Values from experiment

formula	static permittivity (measured)
Li2MgTi0.6(Mg0.3333Ta0.6667)0.4O4 (ceramic, microwave frequency)	15.73